Reported measurements

SiP2O7 (Pa-3, powder, cubic high-temperature form, X-ray density) | measured | density 3.232 g/cm³
Be2(PO4)(OH)(H2O)4 (moraesite, measured specific gravity) | measured | density 1.805 g/cm³
CoS2 (cattierite) | measured | density 4.821 g/cm³
Na2SO4(H2O)10 (Glauber's salt) | measured | density 1.464 g/cm³
RbBr | measured | density 3.41 g/cm³
PCl5 (tetragonal) | measured | density 2.1 g/cm³
MgSiO3 (enstatite, colourless natural crystal) | measured | density 3.25 g/cm³
CaCl2(H2O)2 (298 K) | measured | density 1.8 g/cm³
Ag (200 K) | measured | density 10.56 g/cm³
Cu2ZnSiS4 (orthorhombic wurtz-stannite, calculated from X-ray cell) | measured | density 3.97 g/cm³
Ca4Al2Fe2O10 (celite, 298 K) | measured | density 3.77 g/cm³
MnSe (Fm-3m, α, NaCl type) | measured | density 5.47 g/cm³
SiC (alpha, whisker) | measured | density 3.15 g/cm³
TaB2 (hexagonal, theoretical density from lattice) | measured | density 12.54 g/cm³
Cu (commercial purity) | measured | density 8.9 g/cm³
FeS2 (marcasite) | measured | density 4.9 g/cm³
AgPb2.40As2Sb3Mn1.60S12 (menchettiite, calculated from X-ray cell) | measured | density 5.146 g/cm³
CuGaSnSe4 (tetragonal, calculated from X-ray cell) | measured | density 5.42 g/cm³
TiN (film, specific gravity) | measured | density 5.4 g/cm³
I2 | measured | density 4.97 g/cm³
Al2PO4(OH)3 (C2/m, augelite, calculated from cell) | measured | density 2.704 g/cm³
TlGaSn2Se6 (trigonal, calculated from X-ray lattice parameters) | measured | density 5.6301 g/cm³
Nd2Si2O7 (P212121, orthorhombic P212121, directly measured density) | measured | density 5.04 g/cm³
SiC (β, theoretical full density) | measured | density 3.22 g/cm³